When KCr(SO4)2(H2O)12 (cubic alum, incongruent) is measured, the melting point is 89 °C.
Researchers measured Al2O3 (bulk) and found that its melting point is 2050 °C.